Experimental results

- La0.7Gd0.3TiO3 (Pnma): Néel temperature (experimental) 100 K